Measurements on Fe (Im-3m, β (bcc), for Fe-Fe) yield a bond length of 2.51 Å.
Measurements on Li2MnCl4 (Fd-3m, powder, inverse spinel, octahedral site shared randomly by Li and Mn, for Mn-Cl) yield a bond length of 2.56 Å.
By experiment, one obtains for SrS (for Sr-S) a bond length of 3.01 Å.
Measurements on NiWO4 (P2/c, wolframite, for Ni-O) yield a bond length of 2.08 Å.